Values from experiment

As measured, XeFSbF6 is found to have a melting point of 178 °C.
As measured, DyCl3 is found to have a melting point of 637 °C.
As measured, K2Ca2Si9O21 (incongruent) is found to have a melting point of 1050 °C.
ZrN (cubic) was studied experimentally, and its melting point equals 2960 °C.
Rb3Cd2F7 (incongruent) was studied experimentally, and its melting point equals 800 °C.
Fe(NO3)3(H2O)9 was studied experimentally, and its melting point equals 47.2 °C.
As measured, WO2Cl2 (sublimes) is found to have a melting point of 266 °C.
As measured, Sb2O3 (at 8.5 mm Hg) is found to have a melting point of 655 °C.
As2S3 (monoclinic) was studied experimentally, and its melting point equals 300 °C.
NaBr was studied experimentally, and its melting point equals 745 °C.
As measured, PbSe is found to have a melting point of 1070 °C.
Ta (approximate) was studied experimentally, and its melting point equals 3000 °C.
As measured, MnSiO3 is found to have a melting point of 1285 °C.
As measured, ZnO (ceramic, approximate, 1 wt% Gd additive) is found to have a melting point of 1975 °C.
As measured, CaCr2O4 is found to have a melting point of 2175 °C.
As measured, S (crystalline) is found to have a melting point of 115 °C.
As measured, CrF2 (monoclinic) is found to have a melting point of 894 °C.
WB (tetragonal) was studied experimentally, and its melting point equals 2660 °C.
Se (crystalline) was studied experimentally, and its melting point equals 220 °C.
GeI4 (cubic) was studied experimentally, and its melting point equals 144 °C.
As measured, LiAlCl4 (incongruent) is found to have a melting point of 143.5 °C.
NH4HSO4 was studied experimentally, and its melting point equals 144 °C.
As measured, ThAl2 (congruent) is found to have a melting point of 1600 °C.
Cs3Gd2I9 was studied experimentally, and its melting point equals 597 °C.